MgO (L1 (2s), for Mg) | measured | core-level binding energy 89.4 eV
Ti (3s, for Ti) | measured | core-level binding energy 58.6 eV
In0.44Sn0.03O0.53 (amorphous, film, O 1s, O bound to In, for O) | measured | core-level binding energy 530 eV
SmF3 (3d3/2, relative to vacuum level, for Sm) | measured | core-level binding energy 1118.5 eV
Cu (3p, average of unresolved doublet, for Cu) | measured | core-level binding energy 74 eV
Ru (3s, for Ru) | measured | core-level binding energy 585 eV
SrCO3 (powder, 1s, for C) | measured | core-level binding energy 289.5 eV
BN (film, hexagonal, 1s, for N) | measured | core-level binding energy 398.8 eV